Sb2Te3 (film, 2.4e+18 carriers per cm³, p-type ALD film, 298 K) was studied experimentally, and its Seebeck coefficient equals 146 μV/K.
As measured, Ta (80 K) is found to have a Seebeck coefficient of 0.78 μV/K.
Nb (older Pb reference scale, 300 K) was studied experimentally, and its Seebeck coefficient equals -0.6 μV/K.
As measured, Au (older Pb reference scale, 100 K) is found to have a Seebeck coefficient of 0.82 μV/K.